Measured properties

By experiment, one obtains for Li0.52Zn0.2Ti0.2V0.02Fe2.06O4 (ceramic, spinel) a Curie temperature of 490 °C.
Measurements on Fe (α (bcc), ferrite, very low carbon content) yield a Curie temperature of 770 °C.
By experiment, one obtains for Fe80.5B12Si7C0.5 (amorphous) a Curie temperature of 410 °C.
By experiment, one obtains for MnBi (polycrystal) a Curie temperature of 350 °C.
By experiment, one obtains for Fe0.544Pt0.456 (P4/mmm, film, L1_0) a Curie temperature of 455 °C.
By experiment, one obtains for Ni0.75Co0.25 (quenched, on heating) a Curie temperature of 621 °C.
Measurements on Mg1.1333Fe1.8V0.0667O4 (Fd-3m, ceramic, spinel, slowly cooled at 10 C/h) yield a Curie temperature of 302 °C.
By experiment, one obtains for MnAs a Curie temperature of 40 °C.
Measurements on Fe3O4 (powder, acicular particles) yield a Curie temperature of 575 °C.
By experiment, one obtains for BaFe10.8Ni0.6Zr0.6O19 (powder, M-type hexaferrite, treated at 1070 C) a Curie temperature of 310 °C.
By experiment, one obtains for Fe3O4 (Fd-3m, inverse spinel) a Curie temperature of 586 °C.